{"formula": "CaO (cubic)", "source": "measured", "density [g/cm³]": 3.35}
{"formula": "K2Sn3S7 (calculated from orthorhombic X-ray subcell)", "source": "measured", "density [g/cm³]": 2.729}
{"formula": "CuCl2(NH4Cl)2(H2O)2 (tetragonal)", "source": "measured", "density [g/cm³]": 1.98}
{"formula": "BaCO3 (Pnma, witherite, X-ray density from cell)", "source": "measured", "density [g/cm³]": 4.29}
{"formula": "C (amorphous, film, evaporated carbon, 0% sp3)", "source": "measured", "density [g/cm³]": 1.9}
{"formula": "AgFe3(SO4)2(OH)6 (R3m, argentojarosite, calculated from cell)", "source": "measured", "density [g/cm³]": 3.81}
{"formula": "Al(OH)3 (P-1, nordstrandite)", "source": "measured", "density [g/cm³]": 2.42}
{"formula": "Na2Al2Si3O10(H2O)3 (paranatrolite, calculated from X-ray cell)", "source": "measured", "density [g/cm³]": 2.2}
{"formula": "Mn2(OH)3Cl (kempite)", "source": "measured", "density [g/cm³]": 2.94}
{"formula": "Sb2O3 (valentinite)", "source": "measured", "density [g/cm³]": 5.8}
{"formula": "CrSb2 (Pnnm, loellingite, 80 K)", "source": "measured", "density [g/cm³]": 7.25}
{"formula": "InSn2Bi3Se8 (monoclinic, X-ray density)", "source": "measured", "density [g/cm³]": 6.954}